Reported measurements

composition & method & Vickers hardness [kgf/mm²] \\
\hline
Pt0.9460Ga0.0540 (polycrystal, solution treated and water quenched) & experiment & 141 \\
TiO2 (I41/amd, anatase, 50 g load, natural mineral) & experiment & 601 \\
SiC (ceramic, sintered, 2.0 kg load) & experiment & 2644 \\
Ag0.998Mn0.002 (polycrystal, annealed in Ar) & experiment & 50 \\
Fe78Mo2B20 (amorphous) & experiment & 1015 \\
MgAl2O4 (ceramic, spinel, HV2.5 load, dense) & experiment & 1200 \\
VC (fcc, microhardness, 50 g load) & experiment & 2100 \\
FeB2 (microhardness of phase grains in Fe-B alloy) & experiment & 2740 \\
TiC (HV10) & experiment & 3200 \\
B4C (approximate value) & experiment & 4000 \\
Cu (soft temper, 293 K) & experiment & 50 \\
Nb0.95Mo0.05 (polycrystal, HV 10, sintered, rolled, annealed 1700 °C 45 min) & experiment & 231 \\
Pt0.916W0.084 (annealed at 1200 C) & experiment & 180 \\
V2O3 (R-3c, corundum structure, microhardness) & experiment & 1850 \\
Pt2FeNi (tetragonal, 50 g load) & experiment & 481 \\
TiN (film, sputtered coating on 42CrMo4 steel, HV0.025) & experiment & 1855 \\
SiO2 (quartz) & experiment & 1103 \\
SiC (ceramic, sintered ceramic of density 3.1 g/cm3) & experiment & 2200 \\
SiC (ceramic, pressureless sintered, 3.00-3.12 g/cm3) & experiment & 2500 \\
Pt (fcc, as-cast) & experiment & 43 \\
Ti75V10Si15 (amorphous, melt-quenched ribbon, 100 g load) & experiment & 570 \\
Mn0.6Fe0.4S (Fm-3m, alabandite, approximate value) & experiment & 250 \\
VB2 & experiment & 2800 \\
W (polycrystal, 200 g load, swaged and annealed) & experiment & 379 \\
I8Sn19.3Cu1.7Zn3P19.9 (Pm-3n, clathrate-I) & experiment & 371 \\
Fe4N (film, γ', 25 g load, 5 um plasma-nitrided layer on mild steel, 298 K) & experiment & 760 \\
Hf (HV 10) & experiment & 228 \\
Rh (annealed) & experiment & 120 \\
ZnS (F-43m, sphalerite, 100 g load, polished with gamma-alumina on lead lap) & experiment & 191 \\
Ti5Si3 & experiment & 1030 \\
BN (F-43m, zincblende, 293 K) & experiment & 4000 \\
GeSe4 (amorphous, bulk glass) & experiment & 147 \\